Researchers measured Bi3NdTi3O12 (ceramic) and found that its static permittivity is 160.
When LiTaO3 (at 1 kHz, along polar axis, along c) is measured, the static permittivity is 47.
Researchers measured Si (high-resistivity, microwave substrate) and found that its static permittivity is 12.
Researchers measured AlN (ceramic, commercial SH-15 grade) and found that its static permittivity is 8.71.
When RbH2AsO4 (unclamped (constant stress), in the basal plane) is measured, the static permittivity is 41.
Researchers measured K3Li2Nb5O15 (film, single-crystal film, RF sputtered) and found that its static permittivity is 140.
When Ba0.85Ca0.15Zr0.1Ti0.9O3 (ceramic, doped with 0.3 wt% Li2CO3) is measured, the static permittivity is 4394.
When Al2O3 (R-3c, ceramic, corundum, at 1 MHz, 99.9% pure, 15-45 um grains, 298 K) is measured, the static permittivity is 10.1.
Researchers measured CaWO4 (ceramic, microwave frequency) and found that its static permittivity is 10.
When KH2PO4 (tetragonal, high frequency, clamped, in the basal plane) is measured, the static permittivity is 44.
Researchers measured Ga2O3 (C2/m, β, along perpendicular to (100), 298 K) and found that its static permittivity is 10.2.
Researchers measured SiO2 (quartz, high frequency, 298 K) and found that its static permittivity is 4.4.